NdBa0.5Sr0.5Co1.8Cu0.2O5 (P4/mmm, tetragonal double perovskite, 2p1/2, Co4+ component, oxygen content 5+delta, for Co) was studied experimentally, and its core-level binding energy equals 795.2 eV.